According to lab measurements, InAs (heavy holes) has a hole mass of 0.32 m_e.
In the laboratory, PbS (from low-temperature measurements, longitudinal) shows a hole mass of 0.105 m_e.
According to lab measurements, GaAs (F-43m, zincblende, density-of-states average) has a hole mass of 0.47 m_e.
In the laboratory, PbTe (Fm-3m, rock salt, transverse, 77 K) shows a hole mass of 0.025 m_e.
In the laboratory, Bi2Te3 (6 equivalent valleys, longitudinal, 298 K) shows a hole mass of 0.207 m_e.
In the laboratory, GaN (P63mc, wurtzite, density-of-states) shows a hole mass of 0.66 m_e.
In the laboratory, CdTe (density-of-states, 298 K) shows a hole mass of 0.76 m_e.
In the laboratory, ZnO (P63mc, wurtzite, polaron mass, in the basal plane, 1.6 K) shows a hole mass of 0.59 m_e.
In the laboratory, GaN (P63mc, wurtzite, A valence band, in the basal plane) shows a hole mass of 0.349 m_e.
According to lab measurements, SnTe (3.6e+20 carriers per cm³, cyclotron mass, <111> pockets, p-type) has a hole mass of 0.125 m_e.
According to lab measurements, InAs (averaged value) has a hole mass of 0.4 m_e.
According to lab measurements, Mg2Pb (light holes) has a hole mass of 0.04 m_e.